Measured properties

Measurements on EuSe (Fm-3m, cubic) yield a static permittivity of 9.4.
By experiment, one obtains for AlN (P63mc, film, wurtzite, polycrystalline thin film) a static permittivity of 10.22.
Measurements on La3Ga5SiO14 (langasite, along c) yield a static permittivity of 49.41.
By experiment, one obtains for NaF (Fm-3m, NaCl structure, 500 Hz to 20 MHz, 300 K) a static permittivity of 5.1.